formula & method & unit cell \\
\hline
NbN0.79 (tetragonal) & experiment & a = 4.386 Å, c = 4.335 Å \\
AlNi (β, cP2) & experiment & a = 2.89 Å \\
CO (solid, 20.65 K) & experiment & a = 5.63 Å \\
Mo4.66Rh1.33Te8 & experiment & a = 10.25 Å, c = 11.53 Å \\
UAlRu (P-62m) & experiment & a = 6.92 Å \\
S (yellow, face-centered orthorhombic) & experiment & a = 10.5 Å, b = 12.95 Å, c = 24.6 Å \\
P (α-white phosphorus, 298 K) & experiment & a = 18.51 Å \\
HoVO3 (orthorhombic) & experiment & a = 5.276 Å, b = 5.592 Å, c = 7.576 Å \\